Values from experiment

- Ag1.2Mo6Se8 (Chevrel phase, rhombohedral): superconducting temperature (experimental) 5.9 K